Experimental results

CsV(SO4)2(H2O)12 (cubic alum, yellow light) was studied experimentally, and its refractive index equals 1.478.
H10K2Al6(PO4)10(H2O)15 (at 589 nm, least principal value) was studied experimentally, and its refractive index equals 1.495.
MgO (polycrystal, at 5000 nm) was studied experimentally, and its refractive index equals 1.6368.
GaN (P63mc, at 360 nm, wurtzite, close to bandgap wavelength) was studied experimentally, and its refractive index equals 2.6.
Al2O3 (amorphous, film, at 550 nm, deposited at 40 C) was studied experimentally, and its refractive index equals 1.54.
As measured, Na3AlF6 (film, cryolite, approximate, at midpoint of transparency range) is found to have a refractive index of 1.35.
As measured, CdTe (infrared) is found to have a refractive index of 2.68.
As measured, Mg2Al4Si5O18 (at 589 nm, indialite, along c) is found to have a refractive index of 1.524.
Al2SiO4F2 (at 589 nm, topaz, colourless, pegmatitic, middle principal value) was studied experimentally, and its refractive index equals 1.611.
Ca2SiO4(H2O) (at 589 nm, C2SH (A), greatest principal value) was studied experimentally, and its refractive index equals 1.633.
Zn3(PO4)2(H2O)4 (at 589 nm, hopeite, least principal value) was studied experimentally, and its refractive index equals 1.572.
As measured, NaI (at 420 nm, Tl-doped scintillator) is found to have a refractive index of 1.8.